- Sb2MgO4 (P42/mbc, Pb3O4 type): unit cell (experimental) a = 8.445 Å, c = 5.907 Å
- MgSiO3 (enstatite (orthopyroxene)): unit cell (experimental) a = 18.2 Å, b = 8.8 Å, c = 5.2 Å
- Na2ZnSi2O6 (zinc chkalovite): unit cell (experimental) a = 21.503 Å, b = 7.12 Å, c = 7.4 Å
- Fe5.25Ni3.75S8 (Fm-3m, pentlandite, 298 K): unit cell (experimental) a = 10.196 Å
- K3In2As3 (orthorhombic): unit cell (experimental) a = 19.674 Å, b = 6.784 Å, c = 14.871 Å
- PbWO4 (scheelite type): unit cell (experimental) a = 5.451 Å, c = 12.034 Å
- PbTa2O6 (orthorhombic, tungsten bronze related): unit cell (experimental) a = 17.68 Å, b = 17.72 Å
- MoTe2 (hexagonal): unit cell (experimental) a = 3.52 Å, c = 13.97 Å
- PuO (Fm-3m, NaCl type): unit cell (experimental) a = 4.959 Å
- AlPO4(H2O)2 (metavariscite, monoclinic, axis setting with a shortest): unit cell (experimental) b = 9.45 Å
- Ni (Fm-3m, fcc, 298 K): unit cell (experimental) a = 3.51 Å
- NH4HSO4 (triclinic, P1, 133 K): unit cell (experimental) b = 4.56 Å, c = 15.15 Å